Al4C3 (hexagonal axes) by measurement -> unit cell a = 3.333 Å, c = 25.026 Å
Zr(IO3)4 (P4/n) by measurement -> unit cell a = 8.38 Å, c = 7.49 Å